Experiments find that Si has a zone-centre TO phonon of 510 cm⁻¹.
Experiment gives SiC (table mostly at 300 K) a zone-centre TO phonon of 791 cm⁻¹.